Measured properties

[measured] SnS2 (berndtite, linear P-V fit to 5 GPa): bulk modulus = 29 GPa
[measured] Fe (α, isothermal, 237 K): bulk modulus = 167 GPa
[measured] CeO2 (powder, high-pressure alpha-PbCl2 type, isothermal, zero-pressure value from 31-70 GPa data, derivative assumed 4): bulk modulus = 304 GPa
[measured] Ni2SiO4 (Fd-3m, γ (spinel), adiabatic): bulk modulus = 216 GPa
[measured] Fe2O3 (R-3c, corundum): bulk modulus = 207 GPa
[measured] (Na0.37K0.60)(Al1.84Ti0.02Fe0.10Mg0.06)(Si3.03Al0.97)O10(OH)2 (muscovite): bulk modulus = 54 GPa
[measured] PbWO4 (I41/a, scheelite, isothermal, K' fixed at 4, 298 K): bulk modulus = 64 GPa
[measured] MgSiO3 (majorite, isothermal, 300 K): bulk modulus = 160 GPa